Measured properties

composition, source, formation enthalpy [kJ/mol]
BaH2 (orthorhombic), experimental, -190
MgSiO3 (298 K), experimental, -1548
SrSiO3 (298 K), experimental, -1633.9
"FeOOH (Pnma, goethite (α), 298 K)", experimental, -559.3
"Hg(ONC)2 (mercury fulminate, 298 K)", experimental, 268
Cu2O (298 K), experimental, -163.7
Mg3Fe(OH)8(CO3)0.5(H2O)2.5 (298 K), experimental, -4415.1
"KAl3Si3O10(OH)2 (muscovite, 298.15 K)", experimental, -5976.7
"Bi2O3 (α, 298 K)", experimental, -571
V2O3 (trigonal), experimental, -1218
"ZnSO4 (Pnma, orthorhombic, 298 K)", experimental, -982.8
"UPb3 (AuCu3 type, 298.15 K)", experimental, -65.92